Reported measurements

[measured] Hg0.8025Cd0.1975Te (8e+15 carriers per cm³, at Fermi level, degenerate n-type, 4.2 K): electron mass = 0.0092 m_e
[measured] InGaZnO4 (epitaxial film): electron mass = 0.32 m_e
[measured] GaP0.3As0.7 (2.5e+18 carriers per cm³, n-type, 300 K): electron mass = 0.18 m_e
[measured] SiC (P63mc, film, 6H, along c, 6 K): electron mass = 2 m_e
[measured] Ti0.97Nb0.03O2 (I41/amd, film, anatase, Drude fit, degenerately Nb-doped, epitaxial (012) film, along c): electron mass = 2.4 m_e
[measured] InSb (F-43m, zincblende, 300 K): electron mass = 0.015 m_e
[measured] Nd3Te4 (298 K): electron mass = 2 m_e
[measured] GaN (P63mc, wurtzite, along c): electron mass = 0.2 m_e
[measured] InSe (γ, in the basal plane): electron mass = 0.141 m_e
[measured] Ti0.94Nb0.06O2 (I41/amd, film, anatase, Drude fit, degenerately Nb-doped, epitaxial (012) film, along c): electron mass = 3.9 m_e
[measured] TiNiSn (polycrystal, 1.3e+19 carriers per cm³, half-Heusler, density-of-states, derived from Seebeck coefficient and carrier density, minor Ti6Sn5 and Sn phases, 298 K): electron mass = 1.9 m_e
[measured] PbSe (Fm-3m, rock-salt, transverse): electron mass = 0.037 m_e
[measured] Hg0.856Cd0.144Te (8e+15 carriers per cm³, at Fermi level, degenerate n-type, 77 K): electron mass = 0.0068 m_e
[measured] GaAs (density-of-states, all valleys): electron mass = 0.067 m_e
[measured] ZnS: electron mass = 0.23 m_e
[measured] Hg0.851Cd0.149Te (6.7e+15 carriers per cm³, at Fermi level, degenerate n-type, 77 K): electron mass = 0.0069 m_e